Laboratory data

composition & method & Debye temperature [K] \\
\hline
LaNi2B2C (calorimetric, 1.5 to 100 K) & experiment & 495 \\
Cu (θ_D(-2), from the inverse-second frequency moment) & experiment & 317 \\